Laboratory data

Al4.54Si1.46O9.73 (Pbam, ceramic, mullite, 1.6% porosity) by measurement -> shear modulus 87 GPa
MgO (Fm-3m, periclase, isotropic average from single-crystal data, 298 K) by measurement -> shear modulus 131 GPa
Fe2SiO4 (Pnma, olivine, 300 K) by measurement -> shear modulus 51 GPa
W (polycrystal, typical value, isotropic, 298 K) by measurement -> shear modulus 157 GPa
MgCaSrYbZn0.5Cu0.5 (amorphous) by measurement -> shear modulus 9.5 GPa
KCl (isotropic-solid value) by measurement -> shear modulus 10 GPa
Na0.7WO3 (cubic, Hill average of single-crystal elastic constants, 436 K) by measurement -> shear modulus 110 GPa
Cu0.683Ni0.317 (polycrystal, 298 K) by measurement -> shear modulus 54 GPa